Experimental results

composition & method & heat capacity [cal/(mol K)] \\
\hline
PbCl2 (290.7 K) & experiment & 18.32 \\